Measured properties

Experiment gives Hg (solid, higher of two values listed) a superconducting temperature of 4.15 K.
Experiments find that Lu0.6Ca0.4Ba1.6Sr0.4Cu3O6 (polycrystal, RE-123 structure) has a superconducting temperature of 53 K.
Experiments find that NbPS (orthorhombic, high-pressure phase) has a superconducting temperature of 12.5 K.
Experiments find that B4LuRu4 (B4LuRu4 type) has a superconducting temperature of 2 K.
Experiments find that Al (crystalline) has a superconducting temperature of 1.18 K.
Experiment gives Ir4Lu5Si10 (Co4Sc5Si10 type (tP38)) a superconducting temperature of 3.9 K.
Experiments find that HgBa2Ca2Cu3O8 (optimal Tc, nominal oxygen content) has a superconducting temperature of 133 K.
Experiments find that OsMo has a superconducting temperature of 5.2 K.
Experiment gives La2C3 (I-43d, Pu2C3 type) a superconducting temperature of 13.2 K.
Experiment gives K2RbC60 (Fm-3m, fcc, cryolite structure) a superconducting temperature of 21.8 K.
Experiment gives Mo2C a superconducting temperature of 2.9 K.
Experiments find that HgBa2CaCu2O6 (P4/mmm, Hg-1212) has a superconducting temperature of 111 K.